Laboratory data

Experiment gives HfC (1s, for C) a core-level binding energy of 281 eV.
Experiment gives Li2CO3 (film, C 1s, surface layer on Li6PS5Cl, referenced to Cl 2p3/2 at 198.5 eV, for C) a core-level binding energy of 288.6 eV.
Experiment gives Lu (4d5/2, for Lu) a core-level binding energy of 196.6 eV.
Experiments find that Am2O3 (4f5/2 main line, for Am) has a core-level binding energy of 462.6 eV.
Experiments find that NaCl (2p3/2, for Cl) has a core-level binding energy of 198.6 eV.
Experiment gives Eu (3d5/2, for Eu) a core-level binding energy of 1125.6 eV.
Experiment gives Gd (5s1/2, for Gd) a core-level binding energy of 43 eV.
Experiments find that Cr(OH)3 (O 1s, for O) has a core-level binding energy of 531.3 eV.
Experiment gives As40Se45Sb15 (amorphous, film, As 3d, as-prepared film, for As) a core-level binding energy of 42.81 eV.
Experiments find that I (N1 (4s), for I) has a core-level binding energy of 186 eV.
Experiments find that Ba(OH)2 (O 1s, average of database entries, for O) has a core-level binding energy of 531.2 eV.
Experiments find that As2O5 (2p3/2, for As) has a core-level binding energy of 1328.1 eV.
Experiments find that Th (4d3/2, for Th) has a core-level binding energy of 712.1 eV.
Experiment gives KBrO3 (3d5/2, for Br) a core-level binding energy of 74.8 eV.
Experiment gives Ba2PrBiO6 (C2/m, polycrystal, monoclinic double perovskite, Pr 3d, main Pr3+ peak, approximate, for Pr) a core-level binding energy of 933 eV.
Experiments find that ZrVCr (2p, relative to Fermi level, for V) has a core-level binding energy of 512.1 eV.